formula, source, thermal conductivity [W/(cm K)]
"Sn (high-purity specimen, 300 K)", measured, 0.67
"SiC (mixed 6H and 15R, p-type, heavily doped, impurity 4e19 per cm3, in the basal plane, 125 K)", measured, 1
LaMnO3, measured, 0.04
"Cr (high-purity, 1000 K)", measured, 0.65
"Bi (polycrystal, 273.2 K)", measured, 0.082
"Ca0.034Ba0.966TiO3 (sample density 5.8 g/cm3, 350.7 K)", measured, 0.036
"SnO2 (ceramic, 98 wt% SnO2, bulk density 6.62 g/cm3, 314.6 K)", measured, 0.29
"Gd (provisional value, in the basal plane, 273.2 K)", measured, 0.1